Experimental results

| composition | Vickers hardness [kgf/mm²], measured |
|---|---|
| Hf | 190 |
| Pt0.923Ti0.077 (solution treated at 1000 C) | 180 |
| SiC (ceramic, pressureless sintered, 3.2 g/cm3) | 3600 |
| TaB2 | 2060 |